Reported measurements

Q: What ordered moment has been measured for FeOOH (Pnma, goethite, for Fe)?
A: 3.8 μB.

Q: What ordered moment has been measured for CeCoGe3 (approximate value, for Ce, along c, 2.9 K)?
A: 0.5 μB.

Q: What ordered moment has been measured for Mn4N (ε, Mn II site, for Mn, 77 K)?
A: 0.9 μB.

Task: give the experimental result for FeGe2 (I4/mcm, approximate, for Fe, 4.2 K).
Answer: ordered moment 1 μB